Reported measurements

FeCr2S4 (daubréelite) by measurement -> density 3.81 g/cm³
Fe3Al2(SiO4)3 (Ia-3d, garnet, specific gravity) by measurement -> density 4.33 g/cm³
Tm (293 K) by measurement -> density 9.3 g/cm³
TlV(SO4)2(H2O)12 (alum) by measurement -> density 2.34 g/cm³